The gap is 0 eV for Co₂CrAl, 2.33 eV for Al0.44In0.56P, 0.65 eV for Ca₃AlSb₃, 0 eV for Al₂Pt, 3.5 eV for CuAlS₂ and 2.27 eV for AgAlTe₂.